According to lab measurements, NaErF4 (incongruent) has a melting point of 702 °C.